Task: give the experimental result for Mg2SiO4 (wadsleyite, along b, 293 to 1073 K).
Answer: linear thermal expansion coefficient 6.6 10⁻⁶/K

Q: What linear thermal expansion coefficient has been measured for Na (Im-3m, bcc, 293.15 K)?
A: 70.6 10⁻⁶/K.

Q: What linear thermal expansion coefficient has been measured for RbI (4 K)?
A: -0.014 10⁻⁶/K.

Task: give the experimental result for C (graphite, 313 K).
Answer: linear thermal expansion coefficient 7.86 10⁻⁶/K